MoC (η) by measurement -> melting point 2600 °C
TaBr4 by measurement -> melting point 392 °C
Ca (β bcc) by measurement -> melting point 839 °C
Mo3Si (incongruent (peritectic)) by measurement -> melting point 2020 °C
TlCl3 (C2/m, monoclinic) by measurement -> melting point 155 °C
Yb2Si2O7 by measurement -> melting point 1850 °C
HfC (Fm-3m, NaCl type) by measurement -> melting point 3880 °C
K2Cr2O7 (triclinic) by measurement -> melting point 398 °C
TiBr4 (cubic) by measurement -> melting point 38 °C
ThP by measurement -> melting point 2950 °C
Zn3Sb2 by measurement -> melting point 570 °C
CsAl(SO4)2(H2O)12 (alum, hydrate melting, also its transition point) by measurement -> melting point 122 °C
SnS (high herzenbergite, slightly Sn-deficient Sn1-xS) by measurement -> melting point 879 °C
Cd(ClO3)2(H2O)2 (congruent, hydrate in water system) by measurement -> melting point 79 °C
Al (Fm-3m, fcc, 99.996% purity) by measurement -> melting point 660 °C
BaCaCl4 (incongruent) by measurement -> melting point 623 °C
SrCrO4 (in O2) by measurement -> melting point 1280 °C
DyTl3 (Pm-3m, AuCu3 type) by measurement -> melting point 925 °C
Li2TiO3 (γ, congruent, stoichiometric composition) by measurement -> melting point 1530 °C
K3YF6 (congruent) by measurement -> melting point 980 °C
Ga2Se3 (P63mc, β, wurtzite type) by measurement -> melting point 1020 °C
RbBF4 (Pnma) by measurement -> melting point 590 °C
BaCuO2 (congruent, in oxygen) by measurement -> melting point 1050 °C
Ge4SbTe5 (approximate, DTA melting peak on heating) by measurement -> melting point 690 °C
InSb (F-43m, sphalerite) by measurement -> melting point 535 °C
MgGd (Pm-3m, CsCl type, incongruent, peritectic) by measurement -> melting point 867 °C
SiSCl2 by measurement -> melting point 74 °C
CoI2 (α) by measurement -> melting point 515 °C
Sn2SbS2I3 (orthorhombic, congruent) by measurement -> melting point 400 °C
Ag0.589Mg0.411 (Pm-3m, B2, solidus) by measurement -> melting point 790 °C
MgCl2 (R-3m) by measurement -> melting point 708 °C
Na2Si2O5 by measurement -> melting point 875 °C